Fe2Ti3O9 (P6322, pseudorutile) was studied experimentally, and its unit cell equals a = 14.38 Å, c = 4.62 Å.
As measured, H3PO4 (monoclinic, 298 K) is found to have a unit cell of b = 4.85 Å.